compound & method & thermal conductivity [W/(m K)] \\
\hline
Ge (173 K) & experiment & 132.7 \\